Reported measurements

Tb2(SO4)3(H2O)8 (for Tb) was studied experimentally, and its effective paramagnetic moment equals 9.74 μB. CsNiCl3 (constant above about 50 K, for Ni) was studied experimentally, and its effective paramagnetic moment equals 3.4 μB. As measured, Ni (from Curie-Weiss fit above Curie temperature, for Ni) is found to have an effective paramagnetic moment of 1.6 μB. As measured, NdOs4Sb12 (high-temperature fit, for Nd) is found to have an effective paramagnetic moment of 3.47 μB.